Reported measurements

formula & method & superconducting temperature [K] \\
\hline
Be (amorphous, film, extrapolated to infinite thickness; amorphous nature disputed) & experiment & 9.95 \\
ErBa2Cu3O7 (orthorhombic YBa2Cu3O7 type, resistive midpoint, oxygen content 7-y) & experiment & 92.4 \\